Al2O3 (corundum, typical rounded value, at MHz to GHz) was studied experimentally, and its static permittivity equals 9.
As measured, PbTe (bulk crystal, 300 K) is found to have a static permittivity of 412.
As measured, Bi2O3 (film, anodic oxide, dynamic (not steady-state) dielectric constant) is found to have a static permittivity of 62.
Ba8ZnTa6O24 (ceramic, at 8.9 GHz) was studied experimentally, and its static permittivity equals 30.5.
CaSiO3 (ceramic, wollastonite, microwave frequency) was studied experimentally, and its static permittivity equals 5.
As measured, ZnO (free (constant stress), along c) is found to have a static permittivity of 12.64.
As measured, CsF (Fm-3m, NaCl structure, 300 K) is found to have a static permittivity of 8.08.
Al2O3 (film, approximate value) was studied experimentally, and its static permittivity equals 8.
As measured, H2O (ice, from Curie-Weiss fit to data, in the basal plane, 233 K) is found to have a static permittivity of 104.4.
As measured, LiIO3 (α, hexagonal, neither constant stress nor constant strain, along c, 273 K) is found to have a static permittivity of 6.53.
Bi5Ti3FeO15 (Cmc21, film, Aurivillius, orthorhombic A21am, at 1 MHz, before fatigue cycling, 298 K) was studied experimentally, and its static permittivity equals 783.
CaSO4(H2O)2 (eps22 component, along b, 298 K) was studied experimentally, and its static permittivity equals 5.24.
Mg0.95Zn0.05TiO3 (ceramic, microwave frequency) was studied experimentally, and its static permittivity equals 17.1.
As measured, Si (at 750 MHz, 300 K) is found to have a static permittivity of 11.97.
As measured, Mg0.95Ni0.05TiO3 (ceramic, microwave frequency) is found to have a static permittivity of 17.2.
As measured, CdSe (unclamped, low frequency, along c) is found to have a static permittivity of 10.65.
As measured, Li2.08TiO3 (ceramic, β, monoclinic, microwave frequency, 96% dense, sintered at 1050 C) is found to have a static permittivity of 23.2.
SiC (α, wurtzite, at 1 MHz) was studied experimentally, and its static permittivity equals 10.2.
BaTiO3 (ceramic, poled, free (constant stress), perpendicular to poling direction) was studied experimentally, and its static permittivity equals 1620.
As measured, SiO2 (amorphous, at 60 Hz) is found to have a static permittivity of 4.
As measured, Al2O3 (ceramic, corundum, substrate ceramic) is found to have a static permittivity of 9.8.
NaCl (film, thin film about 1 um thick, at 0.1 kHz, lossy) was studied experimentally, and its static permittivity equals 5.1.
As measured, BeO (ceramic, at 1 MHz, density 2.85 g/cm3) is found to have a static permittivity of 6.6.
Al2O3 (ceramic, 99.5% alumina, at 1 MHz, 298 K) was studied experimentally, and its static permittivity equals 9.7.
As measured, CdS (in the basal plane) is found to have a static permittivity of 9.02.
TiO2 (ceramic, at 1 MHz, 213 K) was studied experimentally, and its static permittivity equals 106.2.
Al2O3 (ceramic, 99% alumina, at 1 GHz, 773 K) was studied experimentally, and its static permittivity equals 9.88.
As measured, Al2O3 (R-3c, ceramic, α (corundum), at 1 MHz, 99.5% alumina grade, typical value) is found to have a static permittivity of 9.7.
As measured, HfO2 (film, solution-processed, polycrystalline, low density, annealed at 400 C) is found to have a static permittivity of 11.7.
As measured, Ba0.5Sr0.5TiO3 (film, at 1 MHz, zero bias, undoped) is found to have a static permittivity of 1187.
NiNb2O6 (at 5-500 kHz, along c, 298 K) was studied experimentally, and its static permittivity equals 31.3.
As measured, KBr (film, evaporated film, at 100 Hz after aging in vacuum) is found to have a static permittivity of 4.96.